Experiment gives Cu a heat of fusion of 13.1 kJ/mol.